compound	refractive index (measured)
K2Pt(NO2)4Cl2 (isomer with Cl trans to NO2, least principal value)	1.724
SiO2 (α, n_infinity, electronic long-wavelength limit, along c)	1.544
(NH4)4CdCl6 (at 589 nm)	1.6038
MgFe2O4 (Fd-3m, at 589 nm, spinel)	2.38
ZrSiO4 (I41/amd, zircon, greatest principal value)	1.985
CsAl(SO4)2(H2O)12 (at 431 nm, alum, relative to air, 288 to 298 K)	1.4682
LiF (at 81.04 nm)	1.04
RbV(SO4)2(H2O)12 (cubic alum, red light)	1.4689
ZrSiO4 (I41/amd, at 589 nm, zircon, natural lunar, colorless, in the basal plane)	1.925
TiO2 (P42/mnm, at 589 nm, rutile, greatest principal value)	2.897
ZnS (at 12000 nm, Cleartran material, 293 K)	2.171
Zn4Si2O7(OH)2(H2O) (Imm2, at 589 nm, hemimorphite, least principal value)	1.614
PbSeO3 (at 589 nm, molybdomenite, greatest principal value)	2.14
CuCaFeOH(AsO4)2(H2O) (at 589 nm, middle principal value)	1.834
Ca2(UO2)3(PO4)2(OH)4(H2O)4 (at 589 nm, phurcalite, middle principal value)	1.73
Al6Si2O13 (mullite, single value for birefringent crystal)	1.64
MgF2 (at 200 nm, in the basal plane)	1.423
FeSO4(H2O)7 (at 589 nm, middle principal value)	1.4782
CaMg0.82Fe0.18(CO3)2 (R-3, at 589 nm, dolomite, in the basal plane)	1.6983
TlBr0.457I0.543 (at 540 nm, KRS-5, smoothed tabulation, 298 K)	2.6806
LiNbO3 (in the basal plane)	2.24
CuSO4 (at 589 nm, orthorhombic, middle principal value)	1.733
KH2PO4 (at 213.856 nm, tetragonal, in the basal plane)	1.6018
Ca2P2O7	1.6
KH2PO4 (at 404.656 nm, tetragonal, in the basal plane)	1.5234
CaSiO3 (at 589 nm, wollastonite, least principal value)	1.628
CaSO4 (at 589 nm, anhydrite (natural, orthorhombic), greatest principal value)	1.614
AsS (at 589 nm, realgar, natural mineral, greatest principal value)	2.704
BaTiO3 (at 550 nm, in the basal plane)	2.46
Mg2CaF6 (at 589 nm, greatest principal value)	1.411
TeO2 (P41212, at 589.3 nm, paratellurite, along c)	2.4295
CaMg0.97Fe0.03(CO3)2 (R-3, at 671 nm, dolomite, along c)	1.5015